Values from experiment

composition & method & melting point [°C] \\
\hline
Ta (rounded to nearest 100 °C) & experiment & 3000 \\
NaNO3 & experiment & 308 \\
Ti3S (incongruent (peritectic)) & experiment & 1300 \\
(NPF2)3 & experiment & 28 \\
MoCl5 (trigonal) & experiment & 194 \\
GeOCl2 (solidification point) & experiment & -56 \\
SmF2 & experiment & 1380 \\
Na6Si2O7(H2O)11 & experiment & 88 \\